Measured properties

Experiments find that Cr (bulk) has a resistivity of 13 μΩ cm. Experiment gives MoSi2 (tetragonal, 2073 K) a resistivity of 400 μΩ cm.